Values from experiment

- Sn (crystalline element): superconducting temperature (experimental) 3.7 K
- HoNi2B2C: superconducting temperature (experimental) 8.5 K
- HgBa2CuO4 (Hg-1201, oxygen-excess O4+delta, formal Cu valence +2.16): superconducting temperature (experimental) 98 K
- Ru (hcp): superconducting temperature (experimental) 0.49 K
- Bi2Sr2CaCu2O8 (Bi2212, doped with 1.57 at.% Co, metallic sample): superconducting temperature (experimental) 76 K
- GdBa2Cu3O7 (powder, orthorhombic): superconducting temperature (experimental) 92 K
- BaPt3.75Au0.25Ge12 (filled skutterudite, in 2 mT field): superconducting temperature (experimental) 5 K
- NbSe2 (2H, bulk): superconducting temperature (experimental) 7.2 K
- Mo3Pt (Pm-3n, A15, composition may be off stoichiometry): superconducting temperature (experimental) 4.6 K
- C (Fd-3m, film, diamond, B-doped, 8.4e21 B per cm3, onset, (111) homoepitaxial): superconducting temperature (experimental) 11 K
- La1.85Sr0.15CuO4 (K2NiF4 type, approximate maximum): superconducting temperature (experimental) 35 K
- Hg (β): superconducting temperature (experimental) 4 K
- Be22Mo (cubic, like Be22Re): superconducting temperature (experimental) 2.5 K
- HgBa2Ca2Cu3O8 (Hg-1223, optimum value): superconducting temperature (experimental) 134 K
- Nb: superconducting temperature (experimental) 9.1 K
- Bi2Sr2CaCu2O8 (Bi2212, underdoped): superconducting temperature (experimental) 83 K